compound, source, monoclinic angle β [°]
"Ag3Pb6(Sb8Bi3)S24 (holubite, monoclinic)", experimental, 90.112
P4S4 (α), experimental, 102.6
V7Al45 (α'), experimental, 128.92
"CsBa2SnS4Cl (α, monoclinic)", experimental, 90.75
Cu3(MoO4)2(OH)2 (lindgrenite), experimental, 98.5
"Mg2Al2SiO6(OH)2 (HAPY, ideal formula, Mg:Al:Si close to 2:2:1)", experimental, 109
PbSO3 (scotlandite), experimental, 106.24
Na2Mg6Si8O22F2 (fluormagnesiorichterite), experimental, 102.95